Co₃B has a bandgap of 0 eV. It is a metal. Another example is B₆Si, with a bandgap of 0.5 eV.